Experimental results

compound	melting point (measured) [K]
GaTe (monoclinic)	1097
SiO2 (crystalline silica, after solid-state transitions from low-quartz)	1983
GeO2	1380
Mo2B (tetragonal)	2648
RbF (Fm-3m, NaCl structure)	1071
As2S3	585
K	340
Sn	506
CsI	890
RhSb3 (skutterudite)	1170
Mg5Gd	915
Ni (fcc)	1727
Al65Cu20Fe15 (icosahedral quasicrystal)	1138
Cu2O (Pn-3m, cuprite, approximate)	1500
Bi2S3 (Pnma, orthorhombic)	1036
MoC (hexagonal, congruent, approximate)	2866
CuFeSe2	850
Rb3LaI6	856
TiC	3425
Nb (approximate)	2740
Zn	692.4
Kr (solid)	117
AgBr	697
Ca2P2O7 (SOL-B)	1626
Ca4Ti3O10	2028
ThSiO4 (P21/c, huttonite, incongruent)	2248
NbC (congruent maximum, at carbon fraction 0.46)	3770
NaNO2	554.6
NbB2 (P6/mmm)	3309
Mg3Sb2 (β)	1518
AgNO3	485.2
BaB6	2539